Values from experiment

Researchers measured Mn(ClO4)2(H2O)6 (at 589 nm, least principal value) and found that its refractive index is 1.475.
Researchers measured TiO2 (I41/amd, anatase, pigment) and found that its refractive index is 2.52.
When CaSO4 (at 589 nm, γ-anhydrite (soluble anhydrite, hexagonal), varies with preparation method and temperature, in the basal plane) is measured, the refractive index is 1.5.
Researchers measured ZrO2 (at 589 nm, cubic, synthetic gem cubic zirconia) and found that its refractive index is 2.18.
Researchers measured GaP (298 K) and found that its refractive index is 3.
Researchers measured GaAs (F-43m, sphalerite) and found that its refractive index is 3.2.
When CaMgB6O8(OH)6(H2O)3 (at 589 nm, hydroboracite, anisotropic crystal) is measured, the refractive index is 1.53.
When HfSe2 (at 589 nm, only one index listed) is measured, the refractive index is 2.84.